Reported measurements

Zn2SiO4 (R-3, willemite, 298 K) was studied experimentally, and its formation enthalpy equals -1636.5 kJ/mol. Ca2Mg5Si8O22(OH)2 (tremolite, 298.15 K) was studied experimentally, and its formation enthalpy equals -12303 kJ/mol. Lu2O3 (cubic, 298 K) was studied experimentally, and its formation enthalpy equals -1878.2 kJ/mol. As measured, MnO2 (P42/mnm, pyrolusite, 298 K) is found to have a formation enthalpy of -520.03 kJ/mol. As measured, B2O3 (298 K) is found to have a formation enthalpy of -1273 kJ/mol. As measured, NiI2 (hexagonal) is found to have a formation enthalpy of -86 kJ/mol. As measured, Cu3P (P-3c1, 298 K) is found to have a formation enthalpy of -152.3 kJ/mol. As measured, PbO2 (P42/mnm, rutile, 298 K) is found to have a formation enthalpy of -276.6 kJ/mol.